- Mn4N: saturation moment per atom (measured) 0.194 μB
- Co2TiSi (5 K): saturation moment per atom (measured) 0.49 μB
- TbAl1.6Ni0.4: saturation moment per atom (measured) 2.1 μB
- CrMn2O4 (spinel): saturation moment per atom (measured) 0.154 μB
- Ni (cubic, 4.2 K): saturation moment per atom (measured) 0.6 μB
- Nd3Co11B4 (P6/mmm): saturation moment per atom (measured) 0.678 μB
- Ni (0 K): saturation moment per atom (measured) 0.604 μB
- Y2Co14B (at 5 T, 4.2 K): saturation moment per atom (measured) 1.16 μB
- Gd3Fe5O12 (Ia-3d, garnet, extrapolated to 0 K, 0 K): saturation moment per atom (measured) 0.75 μB
- Fe0.2Cu0.8 (fcc, per Fe atom, extrapolated to 0 K, nanocrystalline metastable alloy, 0 K): saturation moment per atom (measured) 0.61 μB
- Co (close-packed cubic): saturation moment per atom (measured) 1.7 μB
- MnFe2O4 (0 K): saturation moment per atom (measured) 0.714 μB
- Fe0.2Ni0.8 (extrapolated to 0 K): saturation moment per atom (measured) 1.04 μB
- Pd0.99Fe0.01 (ground state): saturation moment per atom (measured) 0.084 μB
- Ni (0 K): saturation moment per atom (measured) 0.605 μB
- Zn0.4Ge0.6Ni1.2Fe0.8O4 (spinel, 77 K): saturation moment per atom (measured) 0.296 μB
- CuFe2O4 (tetragonal spinel): saturation moment per atom (measured) 0.186 μB
- MnCr2S3.5Se0.5 (spinel, extrapolated to zero field, 1.5 K): saturation moment per atom (measured) 0.457 μB
- Cu0.5Zn0.5Fe2O4: saturation moment per atom (measured) 0.671 μB
- Ni (Fm-3m, film, fcc, strained 40 Å layer between Cu layers on Si(001), 298 K): saturation moment per atom (measured) 0.54 μB
- ErMn2 (P63/mmc, C14 (MgZn2 type)): saturation moment per atom (measured) 2.62 μB
- Bi2NiMnO6 (C2, ceramic, monoclinic double perovskite, 5 K): saturation moment per atom (measured) 0.41 μB
- GdN (0 K): saturation moment per atom (measured) 3.3 μB
- CuFe2O4 (ferrite): saturation moment per atom (measured) 0.186 μB